formula, source, unit cell
"MnCl2(H2O)2 (monoclinic, CoCl2·2H2O type, 298 K)", lab-measured, "a = 7.4 Å, b = 8.77 Å, c = 3.7 Å"
"Nb1.7S2 (Nb(2-y)S2 phase, y about 0.3, hexagonal)", lab-measured, "a = 3.32 Å, c = 6.46 Å"